Experiments find that Cr3Si2 (tetragonal) has a microindentation hardness of 1280 kgf/mm².
Experiment gives ThB6 (cubic) a microindentation hardness of 2600 kgf/mm².
Experiments find that Al0.9853Si0.0147 (polycrystal, solid-solution grain in air-cooled alloy, composition from hardness calibration curve, 298 K) has a microindentation hardness of 50 kgf/mm².
Experiment gives Al (10 g load, annealed, automatic loading, mean of 10) a microindentation hardness of 19.4 kgf/mm².
Experiment gives WSi2 (tetragonal, 100 g load) a microindentation hardness of 1074 kgf/mm².
Experiments find that Zr has a microindentation hardness of 97 kgf/mm².
Experiments find that TaN (P6/mmm, B35 type, 50 g load) has a microindentation hardness of 1060 kgf/mm².
Experiment gives LaGe2 (polycrystal) a microindentation hardness of 375 kgf/mm².
Experiment gives Bi0.081Sb0.919 (polycrystal, solid-solution grain in air-cooled alloy, composition from hardness calibration curve, 298 K) a microindentation hardness of 71.5 kgf/mm².
Experiments find that Mo2C (load 30 g) has a microindentation hardness of 1499 kgf/mm².
Experiments find that CrN (fcc) has a microindentation hardness of 1093 kgf/mm².
Experiments find that TlAsTe2 (amorphous) has a microindentation hardness of 61 kgf/mm².
Experiments find that BaFe12O19 (P63/mmc, magnetoplumbite, given as Vickers/Knoop) has a microindentation hardness of 1100 kgf/mm².
Experiments find that YB12 (Fm-3m, UB12 type) has a microindentation hardness of 2500 kgf/mm².
Experiments find that VN (face-centred cubic) has a microindentation hardness of 1520 kgf/mm².
Experiment gives Pd (film, electrodeposited from pyrophosphate bath) a microindentation hardness of 105 kgf/mm².
Experiment gives VC0.85 a microindentation hardness of 2094 kgf/mm².
Experiment gives Ga2Se3 (zinc blende, 20 g load) a microindentation hardness of 316 kgf/mm².
Experiment gives RuB2 a microindentation hardness of 2263 kgf/mm².
Experiments find that TiC (polycrystal, load 80-100 g, 10 s; hot-pressed and annealed) has a microindentation hardness of 2640 kgf/mm².
Experiments find that TaSi2 (hexagonal) has a microindentation hardness of 1407 kgf/mm².
Experiments find that Cu2GeS3 (diamond type) has a microindentation hardness of 607 kgf/mm².
Experiments find that CrSi2 (cast, load 50 g) has a microindentation hardness of 704 kgf/mm².
Experiments find that La2S3 (cubic) has a microindentation hardness of 360 kgf/mm².